As measured, Fe2SiO4 (700 K) is found to have a volume thermal expansion coefficient of 32 10⁻⁶/K.
As measured, Sm3Ga5O12 (Ia-3d, garnet, cubic, 293 K) is found to have a volume thermal expansion coefficient of 19 10⁻⁶/K.
As measured, Na (273 to 352 K) is found to have a volume thermal expansion coefficient of 208 10⁻⁶/K.
InSb was studied experimentally, and its volume thermal expansion coefficient equals 16 10⁻⁶/K.
As measured, Na0.99Ca0.01Al1.01Si2.99O8 (plagioclase, 300 K) is found to have a volume thermal expansion coefficient of 15 10⁻⁶/K.
As measured, FeS2 (pyrite, 293 to 673 K) is found to have a volume thermal expansion coefficient of 26 10⁻⁶/K.
Zr (solid at melting point, 2128 K) was studied experimentally, and its volume thermal expansion coefficient equals 45 10⁻⁶/K.
Mg2SiO4 (Pnma, forsterite, 298 K) was studied experimentally, and its volume thermal expansion coefficient equals 26 10⁻⁶/K.
U (β, 935 to 1045 K) was studied experimentally, and its volume thermal expansion coefficient equals 51 10⁻⁶/K.
As measured, Pd (273 to 373 K) is found to have a volume thermal expansion coefficient of 33 10⁻⁶/K.
As measured, Zn (273 to 373 K) is found to have a volume thermal expansion coefficient of 89 10⁻⁶/K.
As measured, NH4Al(SO4)2(H2O)12 (298 K) is found to have a volume thermal expansion coefficient of 29 10⁻⁶/K.
KAlSi3O8 (microcline, 293 to 673 K) was studied experimentally, and its volume thermal expansion coefficient equals 18 10⁻⁶/K.
MgO (298 K) was studied experimentally, and its volume thermal expansion coefficient equals 31 10⁻⁶/K.
Mg2SiO4 (700 K) was studied experimentally, and its volume thermal expansion coefficient equals 35 10⁻⁶/K.
Fe2O3 (R-3c, α-Al2O3 type (trigonal), 298 K) was studied experimentally, and its volume thermal expansion coefficient equals 33 10⁻⁶/K.